When In0.45Pb0.55 (polycrystal, for Ag, 403 to 523 K) is measured, the activation energy of diffusion is 36.8 kJ/mol.

Researchers measured Pb (for Sn, 468 to 595 K) and found that its activation energy of diffusion is 99.4 kJ/mol.

When Al0.957Zn0.043 (for Zn, 633 to 883 K) is measured, the activation energy of diffusion is 118.5 kJ/mol.

Researchers measured Zr (α, chemical diffusion, 0.115 at% Pu, for Pu, 973 to 1073 K) and found that its activation energy of diffusion is 226.3 kJ/mol.

When Ni0.737Sb0.263 (polycrystal, β, for Ni, 873 to 1272 K) is measured, the activation energy of diffusion is 66.2 kJ/mol.

Researchers measured Al2O3 (R-3c, sapphire, nominally dry, for O) and found that its activation energy of diffusion is 615 kJ/mol.

Researchers measured Be (for Be, along c, 800 to 1300 K) and found that its activation energy of diffusion is 165 kJ/mol.

When Cr (polycrystal, for Fe, 1518 to 1686 K) is measured, the activation energy of diffusion is 332 kJ/mol.

When Ca2MgSi2O7 (åkermanite, in N2, for Ca, along c, 1373 to 1573 K) is measured, the activation energy of diffusion is 410 kJ/mol.

When Fe (γ, for N) is measured, the activation energy of diffusion is 146 kJ/mol.

Researchers measured MgO (for O, 1773 to 2023 K) and found that its activation energy of diffusion is 536 kJ/mol.

When Ti (α, for P, along c, 973 to 1123 K) is measured, the activation energy of diffusion is 138.2 kJ/mol.

When Cu0.345Zn0.655 (γ, chemical interdiffusion coefficient, for Zn, 698 to 923 K) is measured, the activation energy of diffusion is 64.9 kJ/mol.

Researchers measured Pu0.4Zr0.6 (εβ, intrinsic diffusion in concentration gradient, for Zr) and found that its activation energy of diffusion is 167.5 kJ/mol.

When Th (β, chemical diffusion, dilute solute, for C, 1713 to 1953 K) is measured, the activation energy of diffusion is 113 kJ/mol.

When Fe (Fm-3m, fcc, for Fe) is measured, the activation energy of diffusion is 268 kJ/mol.